Values from experiment

Q: What electron mobility has been measured for GaN (film, 8e+15 carriers per cm³, n-type, unintentionally doped, 77 K)?
A: 1500 cm²/(V s).

Task: give the experimental result for Bi40Te58.5Se1.5 (4.3e+19 carriers per cm³, n-type, in the basal plane, Hall, 300 K).
Answer: electron mobility 150 cm²/(V s)